Experimental results

InAs (ZnS type, 298 K) | measured | band gap 0.36 eV
GaP (cubic, indirect (X), fit extrapolated to 0 K, 0 K) | measured | band gap 2.34 eV
GaAs (F-43m, zincblende, direct, cryogenic temperature) | measured | band gap 1.52 eV
Mo6S3Br6 (direct, scanning tunneling spectroscopy) | measured | band gap 1.64 eV